{"formula": "Mg3Mn3B2O10 (P21/m, pinakiolite)", "source": "experimental", "density [g/cm³]": 3.96}
{"formula": "Pb2Bi2S5 (cosalite, calculated from lattice parameters)", "source": "experimental", "density [g/cm³]": 7.17}
{"formula": "ErCr3S6 (orthorhombic)", "source": "experimental", "density [g/cm³]": 4.723}
{"formula": "Al2O3 (amorphous, film, ALD-grown at 177 C, below usual amorphous density)", "source": "experimental", "density [g/cm³]": 3}
{"formula": "Be3Al2Si6O18 (beryl, 298 K)", "source": "experimental", "density [g/cm³]": 2.724}
{"formula": "FeSO4(OH)(H2O)2 (parabutlerite)", "source": "experimental", "density [g/cm³]": 2.55}
{"formula": "Pb (99.94% pure pig lead)", "source": "experimental", "density [g/cm³]": 11.35}
{"formula": "Pb4FeSb6S14 (parajamesonite)", "source": "experimental", "density [g/cm³]": 5.482}
{"formula": "ZrN", "source": "experimental", "density [g/cm³]": 7.4}
{"formula": "CuFe2O4 (Fd-3m, cubic spinel, X-ray density)", "source": "experimental", "density [g/cm³]": 5.42}
{"formula": "Bi2Te3", "source": "experimental", "density [g/cm³]": 7.74}
{"formula": "TmN (Fm-3m, NaCl type)", "source": "experimental", "density [g/cm³]": 10.84}